NaPO3 (amorphous) was studied experimentally, and its density equals 2.48 g/cm³.
As measured, Dy is found to have a density of 8.45 g/cm³.
As measured, Er2Zr2O7 (Fm-3m, fluorite, theoretical full density) is found to have a density of 7.471 g/cm³.
As measured, Nb (298 K) is found to have a density of 8.581 g/cm³.
As measured, Ir(OH)4 is found to have a density of 3.15 g/cm³.
SiSSe (orthorhombic, shock-synthesised) was studied experimentally, and its density equals 2.67 g/cm³.
As measured, Mg0.4Fe0.6SiO3 (orthorhombic pyroxene (ferrohypersthene)) is found to have a density of 3.66 g/cm³.
Pb8Al4Si8O20(SO4)2(CO3)4(OH)8 (kegelite, calculated from X-ray cell) was studied experimentally, and its density equals 4.76 g/cm³.
As measured, Al(OH)3 (powder, specific gravity of commercial filler) is found to have a density of 2.42 g/cm³.
As measured, Cu2(PO4)(OH) (Pnnm, libethenite, X-ray density) is found to have a density of 3.972 g/cm³.
As measured, Sm3Ni0.5SnS7 (hexagonal, calculated from X-ray cell) is found to have a density of 5.361 g/cm³.
Gd (one allotrope, not named, 293 K) was studied experimentally, and its density equals 7.895 g/cm³.